Values from experiment

formula, source, standard entropy [J/(mol K)]
"Ca2MgSi2O7 (akermanite, 298 K)", experimental, 209.33
"HgCl2 (orthorhombic, 298 K)", experimental, 144.5
GeO (anhydrous black form), experimental, 48.1
CuSO4(H2O)5 (298 K), experimental, 305.3
Cu2TlSe2 (298 K), experimental, 216.2
"Ir (Fm-3m, A1 (fcc), 298 K)", experimental, 35.6
"H3PO4 (P21/c, 298 K)", experimental, 110.5
ZrH2 (298 K), experimental, 35
"UO2 (Fm-3m, uraninite, 298 K)", experimental, 77
"P (black, 298 K)", experimental, 23
"Mn (α-Mn, 298 K)", experimental, 32.22
Ca3Ti2O7 (298 K), experimental, 234.7
"La (hcp, 298 K)", experimental, 56.9
NaOH(H2O), experimental, 99.5
"Y2O3 (cubic, 298 K)", experimental, 99.08
"Dy2O3 (C-type, 298.15 K)", experimental, 149.8
Ca3SiO5 (298 K), experimental, 169
"H3PO4 (monoclinic, 298 K)", experimental, 110.5
"Ca2Al2Si3O10(OH)2 (prehnite, 298 K)", experimental, 292.75
Mn2Sb (298 K), experimental, 136.9
K (298 K), experimental, 64.2
"FeS2 (Pnnm, marcasite, 298.15 K)", experimental, 53.89
SnSb2Te4 (298 K), experimental, 361.6
LiF (298 K), experimental, 35.88